Measured properties

composition, source, bulk modulus [GPa]
"GdSr2RuCu2O8 (P4/mmm, powder, tetragonal Gd-1212, Birch-Murnaghan fit to 32 GPa, B0' = 8.5, 298 K)", measured, 147
"Tb (polycrystal, 300 K)", measured, 42
"Fe (P63/mmc, hcp, Birch-Murnaghan EoS fit, extrapolated to zero pressure, 298 K)", measured, 129
"MgAl2O4 (Pnma, calcium ferrite type, pressure derivative fixed to 4)", measured, 213